Measured properties

According to lab measurements, BeMg3Al8O16 (at 589 nm, taaffeite, along c) has a refractive index of 1.7. In the laboratory, LiAl(OH)PO4 (at 589 nm, montebrasite, least principal value) shows a refractive index of 1.6. In the laboratory, CaMnSiO4 (Pnma, at 589 nm, glaucochroite, olivine type, synthetic, greatest principal value) shows a refractive index of 1.7. In the laboratory, NaBi(MoO4)2 (at 404.6 nm, scheelite type, in the basal plane) shows a refractive index of 2.5.